(CeO2)0.9(Y2O3)0.1 (Fm-3m, fluorite, for O) by measurement -> activation energy of ionic conduction 95 kJ/mol
Li0.30La0.90ScO3 (Pnma, ceramic, orthorhombic perovskite, total conductivity (bulk plus grain boundary), nominal composition, for Li) by measurement -> activation energy of ionic conduction 91.6 kJ/mol
Zr0.9Sc0.2O2.1 (10 mol% Sc2O3, for O) by measurement -> activation energy of ionic conduction 62 kJ/mol
NaCl (for Na) by measurement -> activation energy of ionic conduction 169 kJ/mol
Li10GeP2S12 (LGPS type, for Li) by measurement -> activation energy of ionic conduction 26 kJ/mol
AgI (I, for Ag) by measurement -> activation energy of ionic conduction 4.9 kJ/mol
La0.9Sr0.1Sc0.9Mg0.1O3 (ceramic, perovskite, partial ionic conductivity, in air, acceptor-doped, oxygen-deficient O(3-delta), for O, 1073 K) by measurement -> activation energy of ionic conduction 48 kJ/mol
(CeO2)0.9(Sm2O3)0.1 (Fm-3m, fluorite, for O) by measurement -> activation energy of ionic conduction 75 kJ/mol
LaSc0.9Mg0.1O3 (ceramic, perovskite, partial ionic conductivity, in air, acceptor-doped, oxygen-deficient O(3-delta), for O, 1073 K) by measurement -> activation energy of ionic conduction 92 kJ/mol
Li10GeP2S12 (for Li) by measurement -> activation energy of ionic conduction 26 kJ/mol
Na0.5Cr0.5Ti0.5S2 (ceramic, P3, for Na) by measurement -> activation energy of ionic conduction 34 kJ/mol
Li2.9PO3.3N0.46 (amorphous, for Li) by measurement -> activation energy of ionic conduction 52 kJ/mol